Measured properties

compound	shear modulus (measured) [GPa]
Pd81Si19 (amorphous)	33.4
Al2O3 (isotropic average, 1300 K)	139.7
Y2Si2O7 (P21/c, ceramic, γ)	61
Pb (Fm-3m, fcc)	5.54
Al2O3 (R-3c, corundum)	162
Th (Fm-3m, fcc)	27.9
BeO	163
Fe (treated as isotropic solid)	86
Mg2SiO4 (1700 K)	61.2
Zr0.83Ce0.17O2 (P42/nmc, ceramic, tetragonal)	73.16
Ru (P63/mmc, hcp)	173
H2O (ice)	3.5
NaNO3 (nitratine, isotropic average, 298 K)	12
Cu (isotropic average from single-crystal constants, 298 K)	46.9
Mg0.8Fe0.2SiO3 (Pbca, orthorhombic pyroxene, isotropic average, 298 K)	74.9
KAlSi3O8 (microcline, Voigt-Reuss-Hill average, 298 K)	28.1
Tm (P63/mmc, hcp, 300 K)	30.4
Ni (polycrystal)	77.5
Se	9
Na3KAl4Si4O16 (nepheline, 298 K)	30.7
Zr (P63/mmc, α, hcp)	36.4
SiO2 (quartz, isotropic polycrystalline average)	45.6
Si (298 K)	65.97
Be3Al2Si6O18 (P6/mcc, beryl, sample of density 2.698 g/cm3, Hill average from single-crystal elastic constants, 298 K)	79.15
Y2O3	65
Ti0.889Mo0.111 (Ti-20 wt% Mo alloy, 298 K)	40.15
Cu (fcc, annealed, 293 K)	44
GaAs (F-43m, zincblende, single-crystal C' = (C11-C12)/2)	32.85
Ir (fcc)	220
C (Fd-3m, diamond, single-crystal shear constant (C11-C12)/2)	478
Re	186
Pt0.552Rh0.448 (30 wt% Rh, 298 K)	104.8